{"formula": "Si (polycrystal, low-temperature polysilicon film)", "source": "experimental", "band gap [eV]": 1.1}